Experimental results

GaAs0.15P0.85 (indirect) | experimental | band gap 2.2 eV
PbSe (cubic, 300 K) | experimental | band gap 0.3 eV